Reported measurements

| composition | melting point [°C], measured |
|---|---|
| Al(ClO4)3(H2O)6 | 120.8 |
| Pb | 325 |
| HfN (cubic) | 3300 |
| La5Ge3 | 1285 |